Measured properties

## Ta (bulk)
Experimental results
density: 16.6 g/cm³

## Al2O3(H2O)
Experimental results
density: 3.014 g/cm³